{"formula": "NaSn2F5", "source": "lab-measured", "melting point [°C]": 281}
{"formula": "GeAs2 (orthorhombic)", "source": "lab-measured", "melting point [°C]": 732}
{"formula": "MoF6", "source": "lab-measured", "melting point [°C]": 17.4}
{"formula": "UO2 (uraninite, cubic)", "source": "lab-measured", "melting point [°C]": 2865}
{"formula": "Na5Y9F32", "source": "lab-measured", "melting point [°C]": 980}
{"formula": "Zr2Si", "source": "lab-measured", "melting point [°C]": 1925}
{"formula": "H2 (solid)", "source": "lab-measured", "melting point [°C]": -258.98}
{"formula": "CuI", "source": "lab-measured", "melting point [°C]": 588}
{"formula": "K (cubic)", "source": "lab-measured", "melting point [°C]": 63.5}
{"formula": "LaTe2 (P4/nmm, Fe2As structure)", "source": "lab-measured", "melting point [°C]": 1450}
{"formula": "TlSnSe2 (incongruent)", "source": "lab-measured", "melting point [°C]": 447}
{"formula": "N2H5NO3 (α)", "source": "lab-measured", "melting point [°C]": 70.71}
{"formula": "LiClO4", "source": "lab-measured", "melting point [°C]": 247}
{"formula": "PbI2", "source": "lab-measured", "melting point [°C]": 402}
{"formula": "K2FeSi3O8 (incongruent)", "source": "lab-measured", "melting point [°C]": 900}
{"formula": "ClF2Sb4F21", "source": "lab-measured", "melting point [°C]": 25}
{"formula": "Na2Se2", "source": "lab-measured", "melting point [°C]": 495}
{"formula": "Na2SO4(H2O)10 (melts with decomposition)", "source": "lab-measured", "melting point [°C]": 32.4}
{"formula": "NaOH", "source": "lab-measured", "melting point [°C]": 328}
{"formula": "Tl2Sn2Se5 (incongruent)", "source": "lab-measured", "melting point [°C]": 460}
{"formula": "KCl", "source": "lab-measured", "melting point [°C]": 772}
{"formula": "CaAl4O7 (α, monoclinic, approximate)", "source": "lab-measured", "melting point [°C]": 1765}
{"formula": "In2S3 (β)", "source": "lab-measured", "melting point [°C]": 1098}
{"formula": "W2B5 (melting or dissociation, not distinguished)", "source": "lab-measured", "melting point [°C]": 2300}
{"formula": "SmBr3", "source": "lab-measured", "melting point [°C]": 664}
{"formula": "Br2O (solid, decomposes above -40 C)", "source": "lab-measured", "melting point [°C]": -17.5}
{"formula": "TiSi2 (orthorhombic)", "source": "lab-measured", "melting point [°C]": 1480}
{"formula": "PbO", "source": "lab-measured", "melting point [°C]": 875}
{"formula": "AgI (alpha)", "source": "lab-measured", "melting point [°C]": 558}
{"formula": "NaH2PO4(H2O)2", "source": "lab-measured", "melting point [°C]": 60}
{"formula": "Ca(ClO3)2 (with some oxygen loss)", "source": "lab-measured", "melting point [°C]": 340}
{"formula": "F5TeOSO2F", "source": "lab-measured", "melting point [°C]": -99.4}